Experimental results

| formula | Knoop hardness [kgf/mm²], measured |
|---|---|
| CaSO4(H2O)2 (gypsum, typical value) | 40 |